According to lab measurements, GaN (P63mc, wurtzite, A1 and E1 (nearly equal), approximate) has a zone-centre LO phonon of 92 meV. In the laboratory, ZnS shows a zone-centre LO phonon of 43.6 meV. In the laboratory, InP (heavily doped p-n junction, 4.2 K) shows a zone-centre LO phonon of 45 meV. According to lab measurements, CdSe (wurtzite, 4 K) has a zone-centre LO phonon of 26 meV. According to lab measurements, ZnO (P63mc, wurtzite) has a zone-centre LO phonon of 72.8 meV. According to lab measurements, GaP (unperturbed LO mode, neutral-donor-doped n-type) has a zone-centre LO phonon of 50.2 meV. According to lab measurements, PbTe (4.2 K) has a zone-centre LO phonon of 13.6 meV. In the laboratory, Ga0.7In0.3As (film, GaAs-like mode, 300 K) shows a zone-centre LO phonon of 34.9 meV. According to lab measurements, AlAs (F-43m, film, zincblende, polycrystalline film, 300 K) has a zone-centre LO phonon of 49.8 meV. In the laboratory, AlP (300 K) shows a zone-centre LO phonon of 62 meV. In the laboratory, InAs (F-43m, zinc blende, 300 K) shows a zone-centre LO phonon of 30.2 meV. In the laboratory, AlAs shows a zone-centre LO phonon of 49.5 meV. According to lab measurements, InP (F-43m, zincblende) has a zone-centre LO phonon of 43 meV. In the laboratory, GaSb (298 K) shows a zone-centre LO phonon of 29 meV. In the laboratory, HgTe (zincblende, 4 K) shows a zone-centre LO phonon of 17.1 meV. In the laboratory, GaAs (n-type and p-type, doped) shows a zone-centre LO phonon of 36.3 meV. In the laboratory, AlN (E1) shows a zone-centre LO phonon of 111 meV. According to lab measurements, ZnO has a zone-centre LO phonon of 73.1 meV. In the laboratory, Ga0.40In0.60P0.15As0.85 (F-43m, zincblende, LO2, lower of two LO modes) shows a zone-centre LO phonon of 33 meV. In the laboratory, Ga0.62Al0.38As (GaAs-like mode, 300 K) shows a zone-centre LO phonon of 35.71 meV. According to lab measurements, InSb (heavily doped p-n junction, 4.2 K) has a zone-centre LO phonon of 23.8 meV. In the laboratory, GaAs (from LO replica of bound-exciton line) shows a zone-centre LO phonon of 36.2 meV. In the laboratory, GaAs shows a zone-centre LO phonon of 36.7 meV. According to lab measurements, GaAs (film, 300 K) has a zone-centre LO phonon of 36.1 meV. In the laboratory, EuS (approximate value) shows a zone-centre LO phonon of 33 meV. In the laboratory, ZnO (E1) shows a zone-centre LO phonon of 72.7 meV. According to lab measurements, CdS (300 K) has a zone-centre LO phonon of 36.8 meV. In the laboratory, InSb (F-43m, zincblende, 300 K) shows a zone-centre LO phonon of 24.2 meV.